SrCu2O2
Band gap: 3.3 eV

SrCdSiS4
Band gap: 3.61 eV